Task: give the experimental result for SnS2 (film, hexagonal, indirect, chemical bath deposited).
Answer: optical gap 2.05 eV

Task: give the experimental result for NiO (direct, approximate).
Answer: optical gap 3.8 eV

Q: What optical gap has been measured for AlN (P63mc, film, wurtzite, lowest excitonic transition energy, not corrected for exciton binding, nearly strain-free, spectroscopic ellipsometry, along c, 15 K)?
A: 6.05 eV.

Q: What optical gap has been measured for ZnO (film, Tauc plot)?
A: 3.27 eV.

Task: give the experimental result for B (R-3m, β-rhombohedral, E parallel to c, along c).
Answer: optical gap 1.63 eV

Task: give the experimental result for SnS (film, orthorhombic, direct allowed Tauc fit, source temperature 600 C, optical absorption).
Answer: optical gap 1.23 eV

Q: What optical gap has been measured for Si (amorphous, film, hydrogenated, 12% H2, glow discharge in silane)?
A: 1.7 eV.

Task: give the experimental result for FeSi2 (film, β, direct, ion-beam-synthesised continuous layer, optical transmission, 80 K).
Answer: optical gap 0.9 eV

Q: What optical gap has been measured for BaTiO3 (indirect-gap extrapolation of square root of absorption, includes phonon energy, optical transmission, in the basal plane, 298 K)?
A: 3.0 eV.

Task: give the experimental result for BiPO4 (P21/c, powder, monoclinic, indirect, nanorods about 80 nm wide, UV-vis diffuse reflectance).
Answer: optical gap 3.85 eV

Q: What optical gap has been measured for LiNbO3 (light polarised E perpendicular to c, optical absorption edge, in the basal plane)?
A: 3.84 eV.

Q: What optical gap has been measured for Cu2FeSnS4 (I-42m, film, stannite, sol-gel with monoethanolamine, sulfurized, UV-Vis Tauc plot)?
A: 1.3 eV.

Q: What optical gap has been measured for Sb2S3 (film, polycrystalline, annealed 300 °C in nitrogen)?
A: 1.74 eV.

Q: What optical gap has been measured for CdS (film, 6 at% Sn-doped, SILAR-grown)?
A: 2.51 eV.

Task: give the experimental result for ZnO (film).
Answer: optical gap 3.34 eV

Task: give the experimental result for ZnO (P63mc, film, wurtzite, RF magnetron sputtered, optical transmission absorption edge).
Answer: optical gap 3.32 eV

Q: What optical gap has been measured for GaAs (film, 1e+17 carriers per cm³, p-type, solar cell absorber layer, external quantum efficiency edge)?
A: 1.43 eV.

Task: give the experimental result for CuInSe2 (77 K).
Answer: optical gap 1.04 eV

Task: give the experimental result for Si0.93H0.07 (amorphous, film, a-Si:H, 7% H by SIMS, sputtered, second sample, optical transmission).
Answer: optical gap 1.64 eV

Q: What optical gap has been measured for SrSn(PO4)2 (UV absorption edge, UV-Vis absorption)?
A: 3.76 eV.

Q: What optical gap has been measured for SnO (film, printed 2D film about 4.4 nm thick, optical absorption)?
A: 3.1 eV.

Task: give the experimental result for Fe2O3 (R-3c, α (corundum), optical measurements).
Answer: optical gap 2.2 eV

Q: What optical gap has been measured for BaTiO3 (tetragonal, absorption edge at k about 1000 cm-1, polarized optical absorption, along c, 298 K)?
A: 3.38 eV.

Task: give the experimental result for NaTaO3 (powder, perovskite, diffuse reflectance).
Answer: optical gap 4.0 eV

Task: give the experimental result for SnS (film, cubic, direct, chemical bath deposited).
Answer: optical gap 1.76 eV

Task: give the experimental result for Cu2O (film, cuprite, direct, chemically deposited, as prepared).
Answer: optical gap 2.1 eV

Q: What optical gap has been measured for ZnO (P63mc, film, wurtzite, direct, optical absorption)?
A: 3.18 eV.

Q: What optical gap has been measured for C (diamond)?
A: 5.5 eV.

Q: What optical gap has been measured for Cu2O (film, 5 wt% Co-doped, SILAR-grown)?
A: 2.18 eV.

Task: give the experimental result for CuGaSe2 (I-42d, film, chalcopyrite).
Answer: optical gap 1.67 eV

Task: give the experimental result for Sb2Se3 (film, film deposited at 400 C substrate temperature, transmission and reflection spectra).
Answer: optical gap 1.26 eV

Task: give the experimental result for Ti0.92Ta0.08O2 (P42/mnm, film, rutile, indirect Tauc plot, pulsed laser deposited, transmittance).
Answer: optical gap 3.5 eV